Reported measurements

composition & method & magnetic order \\
\hline
FePS3 & experiment & antiferromagnetic \\
GdOs2Si2 & experiment & antiferromagnetic \\
Pb2CoReO6 & experiment & ferrimagnetic \\
SmRh2 (Fd-3m, C15) & experiment & ferromagnetic \\
La0.63Y0.07Ca0.3MnO3 (ceramic, orthorhombic perovskite) & experiment & ferromagnetic \\
Cu3(Fe(CN)6)2 & experiment & ferromagnetic \\
Ce (hexagonal close-packed) & experiment & antiferromagnetic \\
Co3N (ε-Fe3N type) & experiment & ferromagnetic \\
DyMn4Al8 & experiment & antiferromagnetic \\
HoAu2In (Fm-3m, L2_1 (Heusler)) & experiment & antiferromagnetic \\
NH4CrF4 & experiment & antiferromagnetic \\
DyFeO3 (Pnma, weak ferromagnetic moment only above reorientation at 30-40 K) & experiment & antiferromagnetic \\
CeRhIn5 (incommensurate helix along c) & experiment & antiferromagnetic \\
Gd2CuO4 (T') & experiment & antiferromagnetic \\
RbO3 & experiment & antiferromagnetic \\
ErCu2Si2 & experiment & antiferromagnetic \\